Reported measurements

Experiments find that AuCu3 (Pm-3m, auricupride, 10 g load, natural mineral) has a Vickers hardness of 54 kgf/mm². Experiment gives Ho a Vickers hardness of 46 kgf/mm². Experiments find that Hf (polycrystal, iodide-process metal) has a Vickers hardness of 150 kgf/mm². Experiment gives W (polycrystal, 200 g load, rolled and recrystallized) a Vickers hardness of 393 kgf/mm².